Reported measurements

| compound | Debye temperature [K], measured |
|---|---|
| RbBr (Fm-3m, NaCl type, elastic) | 129 |
| Se0.79Te0.21 (amorphous, elastic) | 105 |
| GdRh (Pm-3m, polycrystal, CsCl type, calorimetric) | 198 |
| CaF2 (near 0 K, from T^3 law, calorimetric) | 510 |
| W (calorimetric) | 310 |
| Ti (calorimetric) | 426 |
| Au (fcc) | 165 |
| Er (low-temperature limit (0 K)) | 189 |
| Cu2GeSe3 | 170 |
| Ni (fcc) | 390 |
| Be (low-temperature value) | 1440 |
| TaC (Fm-3m, NaCl type, elastic) | 572 |